CoSO4(H2O)7 (monoclinic, 298 K) was studied experimentally, and its elastic constant C25 equals -1.8 GPa.

Na0.47Ca0.53Al1.53Si2.47O8 (plagioclase, natural An53, finely twinned, treated as monoclinic, X=a Y=b Z=c*) was studied experimentally, and its elastic constant C25 equals -5.1 GPa.